BeF2 was studied experimentally, and its heat of fusion equals 4.757 kJ/mol. Y was studied experimentally, and its heat of fusion equals 10.2 kJ/mol. BeF2 was studied experimentally, and its heat of fusion equals 4.7 kJ/mol. Au was studied experimentally, and its heat of fusion equals 12.68 kJ/mol. LiClO3(H2O)3 (congruent melting) was studied experimentally, and its heat of fusion equals 36.4 kJ/mol. As measured, LiNO3 is found to have a heat of fusion of 25.52 kJ/mol. H4P2O6 was studied experimentally, and its heat of fusion equals 34.73 kJ/mol. HCl (solid) was studied experimentally, and its heat of fusion equals 1.99 kJ/mol. K2WO4 (hexagonal) was studied experimentally, and its heat of fusion equals 31 kJ/mol. Si (Fd-3m, diamond cubic) was studied experimentally, and its heat of fusion equals 50.55 kJ/mol. As measured, Br2 (orthorhombic) is found to have a heat of fusion of 10.57 kJ/mol. SrI2 was studied experimentally, and its heat of fusion equals 19.7 kJ/mol. As measured, KNCS (tetragonal) is found to have a heat of fusion of 10.46 kJ/mol. Yb (γ) was studied experimentally, and its heat of fusion equals 7.6567 kJ/mol. Na2Si2O5 was studied experimentally, and its heat of fusion equals 35.4 kJ/mol. AuSn was studied experimentally, and its heat of fusion equals 25.62 kJ/mol. AsF5 was studied experimentally, and its heat of fusion equals 11.72 kJ/mol. As measured, Cs (Im-3m, bcc, direct measurement) is found to have a heat of fusion of 2.07 kJ/mol. MnSiO3 was studied experimentally, and its heat of fusion equals 66.944 kJ/mol. As measured, KCl is found to have a heat of fusion of 26.15 kJ/mol. As measured, ZnP2 is found to have a heat of fusion of 93.3 kJ/mol. NaF (cubic) was studied experimentally, and its heat of fusion equals 33.5 kJ/mol. As measured, SnBr4 is found to have a heat of fusion of 11.9 kJ/mol. As measured, Ar (solid) is found to have a heat of fusion of 1.19 kJ/mol.